Laboratory data

compound, source, cohesive energy [eV per atom]
"TiO2 (P42/mnm, rutile, 0 K)", lab-measured, 6.5805
GaAs, lab-measured, 3.18